composition, source, defect level below the conduction band [eV]
"CdS (donor, for In)", measured, 0.03
"Si (donor, +/0 transition, bond-centred interstitial, corrected for Poole-Frenkel effect, for H)", measured, 0.16
"Si (charge transition disputed, for vacancy-antimony pair)", measured, 0.46
"Si (acceptor (-/0), CH1BC configuration, DLTS activation energy, for CH complex)", measured, 0.15
"Ge (donor, optical ionization energy, for Sb, 4.2 K)", measured, 0.0098
"Si (donor, for Sb)", measured, 0.042
"C (diamond, donor, substitutional, optical ionization energy, type Ib, for N)", measured, 1.7
"Si (donor, interstitial, implanted, annealed 670 C, for Na)", measured, 0.032
"Si (donor, bond-centred interstitial H, for H)", measured, 0.18
"Si (=/- transition, emission activation energy, for vacancy)", measured, 0.09
"Si (electron trap E170, for Ti-H complex)", measured, 0.34
"Si (donor, for Mo)", measured, 0.82